{"formula": "Si (acceptor, substitutional Au, interstitial Mn, for Au-Mn pair)", "source": "experimental", "defect level below the conduction band [eV]": 0.24}
{"formula": "Si (for Fe-B pair)", "source": "experimental", "defect level below the conduction band [eV]": 0.29}
{"formula": "GaN (for Mg-H complex)", "source": "experimental", "defect level below the conduction band [eV]": 0.62}
{"formula": "Ge (acceptor, VO 2-/-, for vacancy-oxygen (VO, A-centre))", "source": "experimental", "defect level below the conduction band [eV]": 0.21}